InSb (acceptor, singly negative centre Ag-, for Ag, 4.2 to 300 K) by measurement -> defect level above the valence band 56 meV
ZnO (wurtzite, acceptor, bulk ZnO, for N) by measurement -> defect level above the valence band 209 meV
ZnSe (film, shallow P-related acceptor, unstrained material, for P) by measurement -> defect level above the valence band 88 meV
ZnSe (film, acceptor, from free-to-bound transition, for N, 10 K) by measurement -> defect level above the valence band 109 meV
ZnO (acceptor, for N) by measurement -> defect level above the valence band 180 meV
ZnO (film, 1.3e+18 carriers per cm³, acceptor, Sb-related, activation energy, p-type Sb-doped, 298-448 K, for Sb) by measurement -> defect level above the valence band 135 meV
SiC (P63mc, 4H, acceptor, hexagonal site, for B) by measurement -> defect level above the valence band 647 meV
Ge (substitutional acceptor, for Tl) by measurement -> defect level above the valence band 13 meV
GaN (acceptor, approximate activation energy, for Mg) by measurement -> defect level above the valence band 200 meV
GaP (acceptor, optical ionization energy, for Zn) by measurement -> defect level above the valence band 70 meV
SiC (P63mc, 4H, acceptor, cubic and hexagonal sites not distinguished, for Al) by measurement -> defect level above the valence band 191 meV
GaP (acceptor, Ni3+ (d7), for Ni) by measurement -> defect level above the valence band 500 meV
GaN (film, acceptor, thermal activation energy, for Mg) by measurement -> defect level above the valence band 198 meV
GaAs (acceptor on Ga site, for Be) by measurement -> defect level above the valence band 28 meV
InAs (acceptor, for Cd) by measurement -> defect level above the valence band 20 meV
GaAs (acceptor, for Be) by measurement -> defect level above the valence band 28 meV